Researchers measured B0.013C0.40H0.587 (amorphous, film, anode-mounted plasma-deposited a-B:C:H) and found that its nanoindentation hardness is 0.69 GPa.
Researchers measured Mo0.600Al0.037N0.363 (film, fcc) and found that its nanoindentation hardness is 33 GPa.
Researchers measured Hf11Cr11Ti11V11Zr11N45 (Fm-3m, film, NaCl type fcc, deposited at -100 V bias) and found that its nanoindentation hardness is 31.2 GPa.
Researchers measured TiN (film, 3.0 um ion-beam-assisted film on high-speed steel, 20 g load) and found that its nanoindentation hardness is 30 GPa.
Researchers measured Ti2AlN (film, magnetron sputtered, indentation depth up to 100 nm) and found that its nanoindentation hardness is 26.18 GPa.
When SiC (β, 50 mN load) is measured, the nanoindentation hardness is 44.3 GPa.
Researchers measured Si ((100) face, 0.2 mN peak load, 298 K) and found that its nanoindentation hardness is 11 GPa.
Researchers measured C (amorphous, film, diamond-like carbon, FCVA deposited, grounded substrate, 300 uN load) and found that its nanoindentation hardness is 29 GPa.
When Ni (film, jet-electrodeposited nanocrystalline coating, grain size 49.2 nm) is measured, the nanoindentation hardness is 7.92 GPa.
When TiN (Fm-3m, film, NaCl type, vacuum-arc coating, no pulsed bias, compressively stressed) is measured, the nanoindentation hardness is 36.1 GPa.
When C (amorphous, film, diamond-like carbon, sputtered at 500 C, 100 W, on Al) is measured, the nanoindentation hardness is 15.1 GPa.
When Ta2O5 (film, magnetron sputtered coating on stainless steel) is measured, the nanoindentation hardness is 16 GPa.
Researchers measured AlN (film, c-axis oriented sputtered film) and found that its nanoindentation hardness is 11.2 GPa.
When CaCO3 (Pnma, aragonite, biogenic, carp lapillus) is measured, the nanoindentation hardness is 4.9 GPa.
When Al is measured, the nanoindentation hardness is 0.52 GPa.
When C (amorphous, film, amorphous carbon (DLC), filtered cathodic arc, 100 nm film on Si, 0.2 mN load) is measured, the nanoindentation hardness is 24 GPa.